How wide is the band gap in Ga2.25As0.75Se2.25? It's around 1.7 eV. Cadmium selenide (CdSe) exhibits a band gap of 1.74 eV.